Laboratory data

Fe (Im-3m, bcc) | experimental | Young's modulus 213 GPa
V (Im-3m, bcc) | experimental | Young's modulus 127.49 GPa
Be (P63/mmc, polycrystal, hcp, hot extruded from powder, textured, tested along extrusion direction, 298 K) | experimental | Young's modulus 288 GPa
AlN (whisker, along its axis) | experimental | Young's modulus 344.5 GPa